| composition | density [g/cm³], measured |
|---|---|
| Ca9Si6O18(OH)6(H2O)2 (C2/m, metajennite, I-centred monoclinic cell) | 2.5 |